Laboratory data

In the laboratory, HgS (α (cinnabar), constant strain, along c) shows a static permittivity of 25.5.
According to lab measurements, BaTiO3 (4mm, constant strain, along a) has a static permittivity of 1970.
In the laboratory, KCl (298 K) shows a static permittivity of 4.75.
In the laboratory, ZnTe (F-43m, zincblende) shows a static permittivity of 10.38.
According to lab measurements, Pb0.988(Ti0.48Zr0.52)0.976Nb0.024O3 (ceramic, poled, along poling axis, constant stress) has a static permittivity of 1700.
In the laboratory, Al6Si2O13 (mullite) shows a static permittivity of 6.5.
According to lab measurements, Ba0.5Sr0.5TiO3 (film, 100 nm film, rf sputtered, Pt electrodes) has a static permittivity of 375.
According to lab measurements, SiC (P63mc, 4H, approximate value) has a static permittivity of 10.
According to lab measurements, K0.5Na0.5NbO3 (at 10 kHz) has a static permittivity of 522.
According to lab measurements, Sr(Li0.25Nb0.75)O3 (ceramic, perovskite, at 9 GHz) has a static permittivity of 38.2.
According to lab measurements, Al2O3 (sapphire, higher of two directional values) has a static permittivity of 11.6.
In the laboratory, AgCN shows a static permittivity of 5.57.
According to lab measurements, AgBr (at 30 MHz, compact solid) has a static permittivity of 12.2.
In the laboratory, SiO2 (at 94 GHz, along c, 298 K) shows a static permittivity of 4.6.
According to lab measurements, BaTiO3 (tetragonal, constant stress, along c, 298 K) has a static permittivity of 168.
According to lab measurements, CuBr (ZnS type) has a static permittivity of 8.
According to lab measurements, Ca5Nb2Ti0.4Hf0.6O12 (ceramic, at microwave frequencies) has a static permittivity of 32.
In the laboratory, BaTiO3 (film, approximate, at 1 kHz, evaporated film) shows a static permittivity of 200.
In the laboratory, LiTaO3 (free (constant stress), along a) shows a static permittivity of 51.
In the laboratory, CdTe (300 K) shows a static permittivity of 10.6.
According to lab measurements, SiO2 (powder, crystalline silica filler, specific gravity 2.65) has a static permittivity of 4.3.
In the laboratory, LiTaO3 (at 100 kHz, along c, 298 K) shows a static permittivity of 46.
In the laboratory, Al2O3 (ceramic, 99% alumina, at 300 MHz) shows a static permittivity of 9.6.
According to lab measurements, Bi4(GeO4)3 (in-plane clamped (partially clamped) plate) has a static permittivity of 16.
In the laboratory, Ba4LaSnNb3O15 (ceramic, at 5.9 GHz) shows a static permittivity of 39.
In the laboratory, ZnS (P63mc, wurtzite, low frequency) shows a static permittivity of 9.6.
According to lab measurements, Pb0.70Ba0.30Nb2O6 (ceramic, poled piezoelectric ceramic, eps33 along poling axis) has a static permittivity of 900.
In the laboratory, Sm2S3 (at 1 kHz) shows a static permittivity of 18.
In the laboratory, Ba2NaNb5O15 (along Z) shows a static permittivity of 32.
According to lab measurements, Bi0.49La0.01Na0.5TiO3 (ceramic, perovskite, rhombohedral, at 100 kHz, 298 K) has a static permittivity of 1036.
According to lab measurements, InP (neither constant stress nor constant strain) has a static permittivity of 12.56.
In the laboratory, CdS (clamped, hexagonal 6mm, in the basal plane) shows a static permittivity of 8.7.